Laboratory data

Experiment gives Ti (900 K) a thermal conductivity of 0.202 W/(cm K). Experiments find that ThO2 (Fm-3m, fluorite, 1270 K) has a thermal conductivity of 0.03 W/(cm K).